For PtSn, the bandgap is zero. UPt3 is a metal (E_g = 0 eV).